Laboratory data

formula, source, Curie temperature [K]
"SmFe5Co5Si2 (I4/mmm, ThMn12 type)", measured, 850
TbMn0.2Fe0.8O2.8F0.2, measured, 565
K0.058V(Cr(CN)6)0.79(SO4)0.058(H2O)0.93, measured, 372
"CrGeTe3 (film, exfoliated bilayer, not bulk)", measured, 30